Laboratory data

composition, source, thermal conductivity [W/(m K)]
"Al6Si2O13 (mullite, single crystal or low-porosity sintered, 673 K)", lab-measured, 4.6
"BN (ceramic, hot-pressed, parallel to pressing direction, 298 K)", lab-measured, 20
"SiO2 (amorphous, vitreous silica, 273 K)", lab-measured, 1.3
"Al2O3 (ceramic, corrected to zero porosity, 673 K)", lab-measured, 13
Cu (773 K), lab-measured, 358
"Te (in the basal plane, 173.2 K)", lab-measured, 2.9
"Zn4Sb3 (β, approximate value, 298 K)", lab-measured, 0.9
Fe (1500 K), lab-measured, 32
"SiO2 (α-quartz, in the basal plane, 323 K)", lab-measured, 6.2
"ZrSiO4 (I41/amd, zircon, 1273 K)", lab-measured, 3.7
"Al2O3 (ceramic, 1400 K)", lab-measured, 5.8
Ag, lab-measured, 450
Cu (973 K), lab-measured, 354
"ZrCoSb (F-43m, half-Heusler, 298 K)", lab-measured, 21
"Hg (solid, in the basal plane, 86 K)", lab-measured, 29
Ta (298 K), lab-measured, 55
"BeO (ceramic, α, ~99% pure, 1073 K)", lab-measured, 29
Bi (273 K), lab-measured, 8.4
Pd (273 K), lab-measured, 76
"UN (sample density 14.02 g/cm3, minor C and O, 1073 K)", lab-measured, 21
"Cu (annealed, mean over 20 to 300 K, 20 to 300 K)", lab-measured, 474
"CaZrO3 (ceramic, commercial dielectric ceramic grade)", lab-measured, 4.6
"Be (polycrystal, cross-rolled sheet)", lab-measured, 173
Ag (1000 K), lab-measured, 383
"Ni0.747Al0.253 (polycrystal, nominal composition, 300 K)", lab-measured, 31
"Al (99.75% pure, 473 K)", lab-measured, 229
"SiO2 (quartz, in the basal plane, 500 K)", lab-measured, 3.9
"Gd (P63/mmc, hcp, 293 K)", lab-measured, 8.8
Al2O3 (298 K), lab-measured, 43
Al2O3 (hexagonal), lab-measured, 30
"Al2O3 (ceramic, 99% purity substrate)", lab-measured, 33
"BeO (ceramic, 3-7% porosity, 1273 K)", lab-measured, 19